Values from experiment

By experiment, one obtains for Cu3SbS4 (I-42m, famatinite, 300 K) a unit cell of a = 5.385 Å, c = 10.754 Å. Measurements on KAlF4 (H0_8) yield a unit cell of a = 3.56 Å, c = 6.15 Å. Measurements on Ca4Si6O15(OH)2(H2O)5 (anomalous 11 Å tobermorite, kenotobermorite-2M (MDO2), c-unique monoclinic cell, gamma 123.25 deg) yield a unit cell of a = 6.735 Å, b = 7.385 Å, c = 22.487 Å. Measurements on BiCl3 (orthorhombic) yield a unit cell of a = 7.641 Å, b = 9.172 Å, c = 6.291 Å. Measurements on CaAl0.5Nb0.5O3 (monoclinic perovskite) yield a unit cell of a = 3.81 Å, b = 3.8 Å, c = 3.81 Å. Measurements on Ni63.5P0.9Sn35.6 (P63/mmc, Ni3Sn2 HT, InNi2 type, composition by EDX/WDS, annealed at 850 C) yield a unit cell of a = 4.139 Å, c = 5.207 Å. Measurements on FeCu2Al7 (P4/mnc, E9a) yield a unit cell of a = 6.32 Å, c = 14.78 Å. Measurements on Zn2P2O7 (β) yield a unit cell of a = 6.61 Å, b = 8.29 Å, c = 4.51 Å. By experiment, one obtains for V3Pd (Pm-3n, Cr3Si type) a unit cell of a = 4.816 Å. Measurements on NaYSe2 (R-3m, α-NaFeO2 type, hexagonal axes) yield a unit cell of a = 4.118 Å, c = 20.82 Å. By experiment, one obtains for Li4Eu3Ta6O20 (I4/mmm, tetragonal) a unit cell of a = 3.943 Å, c = 26.094 Å. Measurements on ((NH4)0.300K0.700)2SO4 (293 K) yield a unit cell of a = 7.613 Å, b = 10.131 Å, c = 5.811 Å.